Experimental results

- Fe0.875S (monoclinic pyrrhotite, magnetically split, 292 kG site, 14% of Fe, for Fe, 298 K): quadrupole splitting (experimental) 0.09 mm/s
- Zn0.84Mg0.16Fe(SO4)2(OH)(H2O)7 (P21/c, zincobotryogen, Fe3+, outer doublet, 63.7% of area, for Fe): quadrupole splitting (experimental) 1.6 mm/s
- Be3Al2Si6O18 (P6/mcc, powder, beryl (emerald), dilute Fe2+ impurity at Al site, natural Goiás emerald, for Fe, 298 K): quadrupole splitting (experimental) 2.7 mm/s
- Zr(Cr0.4Fe0.6)2 (P63/mmc, powder, C14, in oxidized powder, for Fe, 298 K): quadrupole splitting (experimental) 0.24 mm/s
- Fe5Si3 (P63/mcm, D8_8 (Mn5Si3 type), 4d site, for Fe, 77 K): quadrupole splitting (experimental) 0.25 mm/s
- Au2Mn (for Au, 4.2 K): quadrupole splitting (experimental) 1.4 mm/s
- K2Ru(CN)5(NO)(H2O)2 (for Ru, 4.2 K): quadrupole splitting (experimental) 0.42 mm/s
- BaFe11MnO19 (powder, hexaferrite, 12k site, component 1, magnetic sextet, for Fe, 300 K): quadrupole splitting (experimental) 0.41 mm/s
- Cu0.5Co0.5Fe1.97Gd0.03O4 (powder, spinel, A site, magnetic sextet, for Fe, 298 K): quadrupole splitting (experimental) 0.082 mm/s
- Fe7C3 (film, magnetically split sextet; site with 162 kOe, for Fe, 298 K): quadrupole splitting (experimental) 0.27 mm/s
- Fe0.93O (wüstite, first of two doublets, for Fe, 297 K): quadrupole splitting (experimental) 0.46 mm/s
- Mg2Ca0.5Fe0.5Al1.5Cr0.5Si3O12 (Ia-3d, garnet, octahedral Fe3+, for Fe, 298 K): quadrupole splitting (experimental) 0.33 mm/s
- Sb2O4 (powder, α, given as e2qQ, negative sign; Sb(V) site, for Sb, 78 K): quadrupole splitting (experimental) 6.1 mm/s
- Cs2(AuBr2)(AuBr4) (powder, Au(III) site, for Au, 16 K): quadrupole splitting (experimental) 1.1 mm/s
- FeO(OH) (akaganeite (β), paramagnetic inner doublet, O2(OH)4 site, approximate, for Fe): quadrupole splitting (experimental) 0.55 mm/s
- Fe2Te3O9 (for Te, 80 K): quadrupole splitting (experimental) 6.7 mm/s